Values from experiment

CdSe (hexagonal, point group 6mm) by measurement -> elastic constant C44 13.17 GPa
La3Ga5.5Ta0.5O14 (langatate) by measurement -> elastic constant C44 51.1 GPa
U (orthorhombic, 293 K) by measurement -> elastic constant C44 124.79 GPa
Ce (Fm-3m, γ (fcc)) by measurement -> elastic constant C44 17.3 GPa
LiNbO3 (constant electric field) by measurement -> elastic constant C44 60 GPa
FeCr2O4 (Fd-3m, chromite, spinel, 298 K) by measurement -> elastic constant C44 117 GPa
SrF2 (adiabatic, 298 K) by measurement -> elastic constant C44 31.9 GPa
KCl0.618Br0.382 (298 K) by measurement -> elastic constant C44 5.81 GPa
Si (Fd-3m, diamond) by measurement -> elastic constant C44 80.36 GPa
Pd (Fm-3m, fcc) by measurement -> elastic constant C44 70.8 GPa
Bi12GeO20 by measurement -> elastic constant C44 25.5 GPa
Ti (P63/mmc, hcp, 4 K) by measurement -> elastic constant C44 51 GPa
Zn (hcp) by measurement -> elastic constant C44 39.6 GPa
Zn (298 K) by measurement -> elastic constant C44 38.3 GPa
BaTiO3 (cubic, paraelectric phase) by measurement -> elastic constant C44 108 GPa
CaF2 by measurement -> elastic constant C44 33.7 GPa
FeS2 (cubic) by measurement -> elastic constant C44 109.4 GPa
CsI (Pm-3m, CsCl structure, adiabatic, 298 K) by measurement -> elastic constant C44 6.2 GPa
CuCl (cubic, 298 K) by measurement -> elastic constant C44 13.6 GPa
FeGe2 (293 K) by measurement -> elastic constant C44 57 GPa
Au by measurement -> elastic constant C44 40 GPa
Si3N4 (P63/m, β, pressureless sintered polycrystal, single-crystal constants derived from X-ray elastic constants via Kröner model) by measurement -> elastic constant C44 106 GPa
Al2SiO5 (andalusite, 298 K) by measurement -> elastic constant C44 100 GPa
NaI (Fm-3m, NaCl type, 298 K) by measurement -> elastic constant C44 7.3 GPa